Reported measurements

compound, source, bond length [Å]
"SiS2 (high-pressure phase, for Si-S)", experimental, 2.13